Values from experiment

- LaCrO3 (300 K): thermal conductivity (experimental) 4.3 W/(m K)
- Se (in the basal plane, 400 K): thermal conductivity (experimental) 1.5 W/(m K)
- C (diamond, approximate, good quality diamond, 300 K): thermal conductivity (experimental) 2000 W/(m K)
- Al6Si2O13 (ceramic, mullite, 1273 K): thermal conductivity (experimental) 4 W/(m K)
- Ho (polycrystal, 373.2 K): thermal conductivity (experimental) 17 W/(m K)
- HfN (cubic, 1273 K): thermal conductivity (experimental) 15.6 W/(m K)
- ZnS (polycrystal, hot-pressed, 327 K): thermal conductivity (experimental) 15.49 W/(m K)
- V (1000 K): thermal conductivity (experimental) 38.2 W/(m K)
- Sn (highest-purity specimen, 400 K): thermal conductivity (experimental) 62 W/(m K)
- Cd (solid at melting point, 594 K): thermal conductivity (experimental) 93 W/(m K)
- WC (298 K): thermal conductivity (experimental) 179 W/(m K)
- ZnS (F-43m, cubic, undoped): thermal conductivity (experimental) 27 W/(m K)
- Cu0.978Ni0.022: thermal conductivity (experimental) 130 W/(m K)
- Al2O3 (typical value, 373.2 K): thermal conductivity (experimental) 28 W/(m K)
- Ni (electroformed): thermal conductivity (experimental) 75 W/(m K)
- MgO (at theoretical density, 373 K): thermal conductivity (experimental) 35.98 W/(m K)